Bandgap
- FeBe2: 0 eV
- Fe2SiS4: 1.54 eV
- Fe3Th7: 0 eV
- Fe2O3: 2.2 eV